Experimental results

In the laboratory, Fe2Si2O6 (P21/c, primitive clinopyroxene (clinoferrosilite), mean of 6, M1 site, for Fe-O) shows a bond length of 2.1 Å.

According to lab measurements, TlCl (Pm-3m, CsCl type, for Tl-Cl) has a bond length of 3.3 Å.

According to lab measurements, Nd0.5Sr0.5MnO3 (long bond, charge-ordered state, for Mn-O, along [-110], 10 K) has a bond length of 2 Å.

According to lab measurements, RbFeF4 (β, 8 equal neighbours, for Rb-F) has a bond length of 3 Å.